Experimental results

Ba0.67Ru2.66Cr1.34O8 (hollandite, tetragonal) | experimental | unit cell a = 9.86 Å, c = 3.02 Å
Hg2Co2SF6 (cubic) | experimental | unit cell a = 10.81 Å
LiZnNbO4 (tetragonally distorted spinel) | experimental | unit cell c = 8.43 Å
SnI4(S8)2 (orthorhombic) | experimental | unit cell b = 21.83 Å
GaSb (F-43m, zincblende, 300 K) | experimental | unit cell a = 6.09 Å
AgNbF6 (P-4c2, KNbF6 type) | experimental | unit cell a = 4.97 Å, c = 9.55 Å
KNbO3 (P4mm, tetragonal) | experimental | unit cell a = 4 Å, c = 4.06 Å
Nd(CO3)(OH) (P-62c, hydroxylbastnäsite) | experimental | unit cell a = 7.19 Å, c = 9.92 Å
LiTi2O4 (Fd-3m, spinel, 300 K) | experimental | unit cell a = 8.4 Å
FePS3 (FePS3 type) | experimental | unit cell b = 10.29 Å
SrAl2O4 (monoclinic, 300 K) | experimental | unit cell a = 8.45 Å, b = 8.82 Å, c = 5.16 Å
CuO (powder, monoclinic, crystallites about 26-51 nm) | experimental | unit cell a = 4.68 Å, b = 3.42 Å, c = 5.13 Å
NpIr2 (Fd-3m, cubic Laves phase (MgCu2 type)) | experimental | unit cell a = 7.51 Å
KMgCl3(H2O)6 (carnallite) | experimental | unit cell a = 9.56 Å, b = 16.05 Å, c = 22.57 Å
Ca(OH)2 (powder, hexagonal, phase in biochar gasified at 600 C) | experimental | unit cell a = 3.59 Å, c = 4.92 Å
K2Mo9S11 (R-3) | experimental | unit cell a = 9.27 Å, c = 35.97 Å
CuS (P63/mmc, covellite) | experimental | unit cell a = 3.79 Å, c = 16.35 Å
NbC0.884 (fcc, 973 K) | experimental | unit cell a = 4.49 Å
TaN (ε (B35)) | experimental | unit cell a = 5.19 Å, c = 2.91 Å
CePdIn (P-62m, Fe2P type) | experimental | unit cell a = 7.7 Å, c = 4.08 Å
Ce0.08Zr0.92O2 (ceramic, monoclinic, athermal martensite, quenched from 1100 C to room temperature) | experimental | unit cell a = 5.2 Å, b = 5.21 Å, c = 5.37 Å
PbSO3 (orthorhombic) | experimental | unit cell c = 6.8 Å
Cr (Im-3m, α (A2)) | experimental | unit cell a = 2.88 Å
KIO3 (triclinic) | experimental | unit cell a = 7.71 Å, b = 7.72 Å, c = 7.69 Å
Th (Fm-3m, fcc) | experimental | unit cell a = 5.09 Å
Pb9As13S28 (liveingite, monoclinic) | experimental | unit cell a = 8.43 Å
Ir2Ge3Te3 (cubic cell) | experimental | unit cell a = 8.96 Å
Pb2Cu5(UO2)2(SeO3)6(OH)6(H2O)2 (demesmaekerite) | experimental | unit cell a = 11.9 Å, b = 10.02 Å, c = 5.63 Å
CaZr0.85Ti2.15O7 (zirconolite) | experimental | unit cell a = 12.44 Å, b = 7.27 Å, c = 11.34 Å
SrSi (orthorhombic) | experimental | unit cell a = 12.98 Å, b = 4.89 Å
Pr3Ba4Na3(PO4)6F2 (P63/m, apatite) | experimental | unit cell a = 9.81 Å, c = 7.3 Å
Au3SrGe (P4/nmm, P4/nmm superstructure of CeMg2Si2 type, 298 K) | experimental | unit cell a = 6.26 Å, c = 5.51 Å